Values from experiment

Mo3Si (Pm-3n, A15) | measured | unit cell a = 4.9 Å
KOH (orthorhombic) | measured | unit cell a = 3.95 Å, b = 4.03 Å
Ga2Te3 (α, sphalerite) | measured | unit cell a = 5.886 Å
AgMo6S8 (triclinic low-temperature form, 140 K) | measured | unit cell a = 6.459 Å, b = 6.447 Å, c = 6.459 Å
Zn0.95Co0.05O (P63mc, film, wurtzite) | measured | unit cell a = 3.257 Å, c = 5.216 Å
NH4I (cF8) | measured | unit cell a = 7.26 Å
FeS (P63/mmc, α'', NiAs type) | measured | unit cell a = 3.442 Å, c = 5.774 Å
NdTaO4 (monoclinic) | measured | unit cell a = 5.244 Å, b = 5.597 Å, c = 5.428 Å